{"formula": "CaTiO3 (ceramic, solid-state sintered)", "source": "measured", "breakdown field [kV/cm]": 435}
{"formula": "PbZrO3 (film, (110) or (111) oriented film)", "source": "measured", "breakdown field [kV/cm]": 700}
{"formula": "InP (n-type, donor doping 1e16 cm-3, 300 K)", "source": "measured", "breakdown field [kV/cm]": 500}
{"formula": "AgNbO3 (film, epitaxial film, pulsed laser deposition)", "source": "measured", "breakdown field [kV/cm]": 624}